Gap
- Mo4Ru2Se8: 1.3 eV
- BiRu: 0 eV